Reported measurements

When Mg3Si4O10(OH)2 (talc, 298 K) is measured, the heat capacity is 76.9 cal/(mol K). Researchers measured Ru (hcp) and found that its heat capacity is 5.8 cal/(mol K). When VC0.88 (298.15 K) is measured, the heat capacity is 7.722 cal/(mol K). When K2S2O3 (293 to 373 K) is measured, the heat capacity is 37 cal/(mol K). When Si3N4 (α, 298 K) is measured, the heat capacity is 23.789 cal/(mol K). Researchers measured Re (298 K) and found that its heat capacity is 6.16 cal/(mol K). When Rb2CO3 (mean over range, 291 to 320 K) is measured, the heat capacity is 28.4 cal/(mol K). Researchers measured FeAs2 (283 to 373 K) and found that its heat capacity is 17.8 cal/(mol K). Researchers measured PbWO4 (298 K) and found that its heat capacity is 28.63 cal/(mol K). When Li2SiO3 (298 K) is measured, the heat capacity is 24.04 cal/(mol K). When FeSi2 (β-lebanite, 298 K) is measured, the heat capacity is 15.79 cal/(mol K). When Nd is measured, the heat capacity is 6.55 cal/(mol K). When Ca2SiO4 (γ, 298 K) is measured, the heat capacity is 30.313 cal/(mol K). When La2Se3 (298 K) is measured, the heat capacity is 30.013 cal/(mol K). When CaCO3 is measured, the heat capacity is 20.52 cal/(mol K). When Li is measured, the heat capacity is 6.3 cal/(mol K). When Se (gray) is measured, the heat capacity is 5.95 cal/(mol K). Researchers measured Al2O3 (corundum, 298 K) and found that its heat capacity is 18.89 cal/(mol K). When PrO1.72 (298 K) is measured, the heat capacity is 14.438 cal/(mol K). When Ta (298 K) is measured, the heat capacity is 6 cal/(mol K). When LaBr3 (298 K) is measured, the heat capacity is 24.429 cal/(mol K). When ReO2 (298 K) is measured, the heat capacity is 13.527 cal/(mol K). When Sn (II) is measured, the heat capacity is 6.16 cal/(mol K). When PuC0.81 (298.15 K) is measured, the heat capacity is 11.04 cal/(mol K). When Mg3Cd (298 K) is measured, the heat capacity is 24.04 cal/(mol K). When RbF (298 K) is measured, the heat capacity is 12.6 cal/(mol K). When C (Fd-3m, diamond, 298 K) is measured, the heat capacity is 1.5 cal/(mol K). When Sm2O3 (cubic, 298 K) is measured, the heat capacity is 26.86 cal/(mol K). Researchers measured C (298.15 K) and found that its heat capacity is 2.036 cal/(mol K). When Mn2SiO4 (298 K) is measured, the heat capacity is 31.04 cal/(mol K). Researchers measured Tl2S (298.15 K) and found that its heat capacity is 19.19 cal/(mol K). Researchers measured Yb (298 K) and found that its heat capacity is 6.389 cal/(mol K).